Reported measurements

## Ba2Mg2Fe12O22 (Y-type hexaferrite, easy-plane)
Measured results
magnetic anisotropy constant: -0.054 MJ/m³

## Fe0.1Co0.1Ni0.8 (473 K)
Measured results
magnetic anisotropy constant: -0.0002 MJ/m³

## Gd2Co17 (hexagonal, K1, 298 K)
Measured results
magnetic anisotropy constant: -0.3 MJ/m³

## MnGa (P4/mmm, film, L1_0, approximate, 100 nm thick textured film on MgO)
Measured results
magnetic anisotropy constant: 1 MJ/m³

## Fe16N2 (298 K)
Measured results
magnetic anisotropy constant: 1 MJ/m³

## CoFe2O4 (298 K)
Measured results
magnetic anisotropy constant: 0.27 MJ/m³

## MnFe2O4 (K1, approximate)
Measured results
magnetic anisotropy constant: -0.004 MJ/m³

## CeFe0.5CuCo3.5 (uniaxial constant Ku)
Measured results
magnetic anisotropy constant: 2.9 MJ/m³

## Fe0.20Co0.15Ni0.65 (Fm-3m, fcc, K1; alloy percentages not stated as at.% or wt.%, 295 K)
Measured results
magnetic anisotropy constant: 0.00091 MJ/m³

## Sm2Fe17C2.2 (K1, easy-axis, 298 K)
Measured results
magnetic anisotropy constant: 7.4 MJ/m³

## Fe (K1, 298 K)
Measured results
magnetic anisotropy constant: 0.045 MJ/m³

## Co0.81Cr0.19 (P63/mmc, film, hcp, K1, sputtered, 982 nm thick, on Si, 298 K)
Measured results
magnetic anisotropy constant: 0.086 MJ/m³

## GdMn2Ge2 (K1)
Measured results
magnetic anisotropy constant: 0.54 MJ/m³

## Y2Fe14B (K1, 4.2 K)
Measured results
magnetic anisotropy constant: 0.8 MJ/m³

## FePt (disordered fcc, K1, cubic anisotropy)
Measured results
magnetic anisotropy constant: 0.006 MJ/m³

## Mn2Sb (tetragonal, K1, 298 K)
Measured results
magnetic anisotropy constant: 0.03 MJ/m³